Measured properties

## Ti0.5Al0.5N (film, as-deposited arc ion plated coating, 298 K)
Lab-measured results
nanoindentation hardness: 2400 kgf/mm²

## Cu6Sn5 (powder, gas-atomised single-phase powder, given as Hv)
Lab-measured results
nanoindentation hardness: 550 kgf/mm²